{"formula": "Sn (α, cF8, stable below 18 °C)", "source": "experimental", "unit cell": "a = 6.49 Å"}
{"formula": "PtSc (Pm-3m, CsCl type)", "source": "experimental", "unit cell": "a = 3.27 Å"}
{"formula": "Co (P63/mmc, hcp, 288 K)", "source": "experimental", "unit cell": "a = 2.52 Å"}
{"formula": "NiZn (Pm-3m, β, B2)", "source": "experimental", "unit cell": "a = 2.91 Å"}
{"formula": "Mn7C3 (P31c)", "source": "experimental", "unit cell": "a = 13.9 Å, c = 4.54 Å"}
{"formula": "CaF2 (Fm-3m, fluorite)", "source": "experimental", "unit cell": "a = 5.45 Å"}
{"formula": "ZnCaOS (hexagonal)", "source": "experimental", "unit cell": "a = 3.76 Å"}
{"formula": "RbH2PO4 (I-42d, H2_2)", "source": "experimental", "unit cell": "a = 7.61 Å, c = 7.3 Å"}